Reported measurements

| formula | hyperfine field [T], lab-measured |
|---|---|
| Y3Fe5O12 (Ia-3d, garnet, a site, for Fe, 85 K) | 54 |
| Dy3Fe27.4Cr1.6 (Fe site type 1, for Fe, 4.2 K) | 35 |
| Y2Fe14B (16k1 site, for Fe, 4.2 K) | 32 |
| CuFeS2 (chalcopyrite, second of two fitted Fe sites, natural sample, for Fe, 110 K) | 37 |
| Fe2O3 (R-3c, powder, hematite, natural hematite in soil clay fraction, main sextet, for Fe, 298 K) | 52 |
| Fe (film, 3 monolayers on Pd(110), peak field, for Fe, 25 K) | 39 |
| Y3Fe5O12 (Ia-3d, garnet, octahedral a site, for Fe, 85 K) | 54 |
| Fe3Si (site A, component in multiphase sample, possibly amorphous, for Fe) | 20 |
| BaFe2As2 (Fmmm, orthorhombic, for Fe, 77 K) | 5.2 |
| K3NpO2F5 (for Np, 4.2 K) | 230 |
| Fe2O3 (powder, ε, orthorhombic, Fe1 and Fe2 sites, for Fe, 298 K) | 45 |
| Lu2Fe14B (mean over Fe sites, for Fe, 4.2 K) | 31 |
| NpAl3 (for Np, 4.2 K) | 263 |
| GdFe6Al6 (I4/mmm, ThMn12 type, for Gd) | 21 |
| Tb3Fe27.0Cr2.0 (3:29 structure, average over Fe sites, for Fe, 300 K) | 19 |
| BaFe12O19 (P63/mmc, polycrystal, M-type hexaferrite (magnetoplumbite), 4f1 site, for Fe, 298 K) | 49 |
| BaCr3Fe9O19 (P63/mmc, magnetoplumbite, 2a site, for Fe, 298 K) | 49 |
| Nd (hexagonal site, for Nd) | 329 |
| Ca0.5La0.5FeO2.701 (powder, perovskite, Fe2+, S=1, tetrahedral or pyramidal, for Fe) | 25 |
| Fe3Al (lower-field of two Fe sites, for Fe, 78 K) | 22 |
| BaFe12O19 (ceramic, 4f1 tetrahedral site, for Fe) | 49 |
| Ni2MnSb (Fm-3m, L21 full Heusler, for Ni, 4.2 K) | 6 |
| Gd3Fe5O12 (Ia-3d, powder, garnet, 24d site, for Fe) | 40 |
| Fe (α, bulk value, for Fe, 78 K) | 34 |
| TbCo3FeB (2c site, for Fe, 85 K) | 18 |
| Ni (dilute 111Cd probe impurity in bulk Ni, 12 Ni neighbours, for Cd) | 6.9 |
| Fe3O4 (magnetite, octahedral site, for Fe, 140 K) | 47 |
| Fe2O3 (R-3c, hematite, natural hematite in claystone, 1.1 m depth, for Fe) | 51 |
| Fe3O4 (magnetite, tetrahedral A site, for Fe, 295 K) | 49 |
| CoFe2O4 (spinel, octahedral B site, for Fe) | 54 |
| YFe0.25Cr0.75O3 (powder, orthorhombic perovskite, octahedral site, sextet with 23% area, for Fe, 77 K) | 45 |
| FeOOH (akaganeite, second of three sextets, for Fe, 4.2 K) | 48 |